By experiment, one obtains for Pu(SO4)2(H2O)4 (α) a unit cell of a = 26.53 Å, b = 11.99 Å, c = 5.69 Å.
By experiment, one obtains for Cu3Ge (ε, orthorhombic) a unit cell of a = 2.65 Å, b = 4.55 Å, c = 4.2 Å.
Measurements on Al4.52Ge1.48O9.74 (mullite type) yield a unit cell of a = 7.65 Å, b = 7.78 Å, c = 2.92 Å.
By experiment, one obtains for Co3(Co(CN)6)2 (Fm-3m, powder) a unit cell of a = 10.2 Å.
By experiment, one obtains for SmF3 (P-3c1, powder, tysonite type) a unit cell of a = 6.95 Å, c = 7.12 Å.
Measurements on CO2 (Pa-3, dry ice, cubic, 150 K) yield a unit cell of a = 5.62 Å.
Measurements on MoAl12 (Im-3, WAl12 type) yield a unit cell of a = 7.58 Å.
By experiment, one obtains for ZrSiTe (tetragonal) a unit cell of c = 9.5 Å.
By experiment, one obtains for Zr6Ni8Be15 (Fm-3m, G phase, Mg6Cu16Si7 type, nominal composition) a unit cell of a = 11.06 Å.
Measurements on Nb3Cr3N (Fd-3m, eta (filled Ti2Ni type)) yield a unit cell of a = 11.51 Å.
By experiment, one obtains for (NO2)Zr(NO3)5 (I41/a, 170 K) a unit cell of a = 13.77 Å, c = 26.31 Å.
Measurements on Ca(ClO2)2 (powder, pseudocubic cell) yield a unit cell of a = 5.8 Å.
By experiment, one obtains for Fe2Ta4N5 (P-62m) a unit cell of a = 5.16 Å, c = 10.31 Å.
Measurements on Nb3Al (Pm-3n, A15, filaments in reacted powder-metallurgy wire, probably off-stoichiometric or oxygen-containing) yield a unit cell of a = 5.2 Å.
By experiment, one obtains for NdAlO3 (R-3c) a unit cell of a = 5.32 Å, c = 12.92 Å.
Measurements on LuRu3B2 (P6/mmm, hexagonal CeCo3B2 type) yield a unit cell of a = 5.45 Å.